Reported measurements

UO2 (ceramic, 0% porosity, 1273 K) by measurement -> thermal conductivity 3.3 W/(m K)
Ni3Al (300 K) by measurement -> thermal conductivity 28.85 W/(m K)
Cu (199.45 K) by measurement -> thermal conductivity 441 W/(m K)
ZrB2 (373 K) by measurement -> thermal conductivity 61 W/(m K)